Values from experiment

ZrC0.96 (Fm-3m, B1 (NaCl), prepared by gas carburization of metal, 300 K) | measured | Vickers hardness 25.6 GPa
Er (hexagonal) | measured | Vickers hardness 0.589 GPa
Re (P63/mmc, hcp, annealed) | measured | Vickers hardness 1.23 GPa
Fe (Im-3m, α) | measured | Vickers hardness 0.608 GPa
H3BO3 (polycrystal, pellet, load 0.1 N) | measured | Vickers hardness 0.06 GPa
LaB6 | measured | Vickers hardness 21 GPa
SiC (ceramic, α) | measured | Vickers hardness 30 GPa
LaB6 (polycrystal, load 0.588 N) | measured | Vickers hardness 25.5 GPa